The valence and conduction bands of Yb₂S₃ are separated by approximately 2.38 eV. For YbPd₂Si₂, the bandgap is zero. YbNi₂B₂C is a metal (E_g = 0 eV). YbFeO₃ is known to have a bandgap of approximately 2.1 eV.